Band-gap energy
- BaCdGeSe4: 1.77 eV
- Tl2SnSe3: 1.3 eV
- Sb2Se1.5Te1.5: 0.09 eV
- Rb2CdP2Se6: 2.58 eV